Laboratory data

NiIn2S4 (Fd-3m, inverse spinel) | measured | density 4.8 g/cm³
TlNO3 (γ) | measured | density 5.56 g/cm³
Mg2SiO4 (Pnma, polycrystal, α (olivine), hot-pressed specimen, 298 K) | measured | density 3.21 g/cm³
SrSO4 (Pnma, celestine) | measured | density 4 g/cm³
VC | measured | density 5.649 g/cm³
GaTlSnS4 (β, cubic) | measured | density 4.732 g/cm³
SiO2 (amorphous, fused silica, continuous fiber, 99.9% silica) | measured | density 2.19 g/cm³
NiAs (P63/mmc, niccolite, specific gravity) | measured | density 7.784 g/cm³
MgCr2O4 (magnesiochromite, specific gravity of mineral) | measured | density 4.2 g/cm³
Cu2(PO4)(OH) (Pnnm, libethenite) | measured | density 3.9 g/cm³
(Sm0.25La0.75)2Zr2O7 (ceramic, pyrochlore, theoretical density from XRD cell) | measured | density 6.2304 g/cm³
K2MnF4 (I4/mmm, K2NiF4 type) | measured | density 3 g/cm³
KNH2 | measured | density 1.62 g/cm³
NaCl (Fm-3m, halite, specific gravity) | measured | density 2.16 g/cm³
TbN (cubic, 298 K) | measured | density 9.55 g/cm³
MnO (manganosite, printed as specific gravity) | measured | density 5.364 g/cm³
CoSeO4(H2O)5 (triclinic, 298 K) | measured | density 2.51 g/cm³
BaF2 (cubic) | measured | density 4.89 g/cm³
FeS (P63/mmc, troilite, calculated from X-ray cell) | measured | density 4.85 g/cm³
BeO (theoretical (pore-free) density) | measured | density 3.02 g/cm³
CaAl2O4 (monoclinic, 298 K) | measured | density 2.98 g/cm³
RhBi3 (β, metastable phase) | measured | density 10.7 g/cm³
NaAlSiO4 (carnegieite) | measured | density 2.5 g/cm³
Na0.1K0.9Cl (X-ray density from lattice constant) | measured | density 1.9982 g/cm³
Si3N4 (listed as bulk density) | measured | density 3.2 g/cm³
Ag3AuTe2 (I4132, petzite (cubic), natural specimen, 298 K) | measured | density 9.214 g/cm³
Co0.503Ga0.497 (quenched from 900 C) | measured | density 8.99 g/cm³
LiBO2(H2O)2 | measured | density 1.79 g/cm³
ThO2 (Fm-3m, CaF2 type) | measured | density 9.87 g/cm³
Na3SbS4(H2O)9 (cubic) | measured | density 1.806 g/cm³
Ag3CuS2 (jalpaite) | measured | density 6.93 g/cm³
Cs2O3 (cubic) | measured | density 4.25 g/cm³